compound, source, unit cell
Mg3(PO4)2(H2O)8 (bobierrite), experimental, "a = 10.067 Å, b = 27.926 Å, c = 4.667 Å"
"Ag2Te (cubic, form II, 523 K)", experimental, a = 6.585 Å
"CdGa2Te4 (disordered zincblende, phase of T > 590 K)", experimental, a = 6.09 Å
"LiDy9(SiO4)6O2 (P63/m, powder, apatite)", experimental, "a = 9.362 Å, c = 6.769 Å"
MnSi (cubic), experimental, a = 4.548 Å
"NH4Br (Fm-3m, NaCl type (B1), above 411 K)", experimental, a = 6.9 Å
Na2TiGeO5 (P4/nmm), experimental, "a = 6.67 Å, c = 5.16 Å"
AlPO4 (orthorhombic (pseudotetragonal)), experimental, b = 7.099 Å